Reported measurements

## Al (298 K)
Measured results
pressure derivative of the bulk modulus: 5.31

## NiF2 (isothermal, 298 K)
Measured results
pressure derivative of the bulk modulus: 5.07

## Pb3(PO4)2 (trigonal high-pressure phase, fit to data at 1.8-6 GPa, extrapolated to zero pressure, 298 K)
Measured results
pressure derivative of the bulk modulus: 11.12

## Al
Measured results
pressure derivative of the bulk modulus: 5.19